| compound | microindentation hardness [kgf/mm²], lab-measured |
|---|---|
| Ta | 100 |